Experimental results

Experiment gives (SbO)2WO4 (P21212, at 589 nm, tungstibite, least principal value) a refractive index of 2.285.
Experiments find that NaAlSi2O6 (at 589 nm, jadeite, middle principal value) has a refractive index of 1.645.